Experimental results

- InAs (film, LPE film, lead-gettered melt, 77 K): electron mobility (experimental) 9.1 m²/(V s)
- Cu (lattice mobility, 298 K): electron mobility (experimental) 0.0035 m²/(V s)
- PbS (300 K): electron mobility (experimental) 0.05 m²/(V s)
- InAs0.28Sb0.72 (polycrystal, n-type, 773 K): electron mobility (experimental) 0.7 m²/(V s)
- InSb (film, n-type epilayer on GaAs, maximum observed, 300 K): electron mobility (experimental) 1.5 m²/(V s)
- InP (293 K): electron mobility (experimental) 0.47 m²/(V s)
- C (graphite, approximate value, in the basal plane, 300 K): electron mobility (experimental) 1 m²/(V s)
- Hg0.82Cd0.18Se (film, MBE epilayer on GaSb, grown at 70 C (best quality), 132 K): electron mobility (experimental) 6.8 m²/(V s)